Experimental results

Experiments find that CsCl (beta, cubic) has a heat of fusion of 20.75 kJ/mol.
Experiment gives Li (Im-3m, bcc) a heat of fusion of 2.9 kJ/mol.
Experiments find that XeF2 (solid) has a heat of fusion of 16.8 kJ/mol.
Experiments find that Pb has a heat of fusion of 5.2 kJ/mol.
Experiments find that Si has a heat of fusion of 50.24 kJ/mol.
Experiments find that KCaCl3 has a heat of fusion of 41.8 kJ/mol.
Experiment gives InCl a heat of fusion of 17.2 kJ/mol.
Experiment gives PtF6 (cubic) a heat of fusion of 4.519 kJ/mol.